Zn3Pb3TeV2O14 is a wide-gap material. Its band gap is about 3.68 eV.

CsGeB3O7 (E_g = 5.76 eV) is an insulator.